Experimental results

composition	unit cell (experimental)
FeTe0.5Se0.5 (P4/nmm, polycrystal, tetragonal, 300 K)	a = 3.794 Å, c = 6.017 Å